Laboratory data

RbF (Fm-3m, rocksalt) by measurement -> melting point 1050 K
Tm (hP) by measurement -> melting point 1820 K
Zn4Sb3 by measurement -> melting point 836 K
Re (hcp) by measurement -> melting point 3440 K